Measured properties

Measurements on LuRh4B4 (P42/nmc, CeCo4B4 type, primitive tetragonal) yield a superconducting temperature of 12 K.
By experiment, one obtains for YBa2Cu3O7 (film, approximate, epitaxial film on SrTiO3-buffered MgO) a superconducting temperature of 90 K.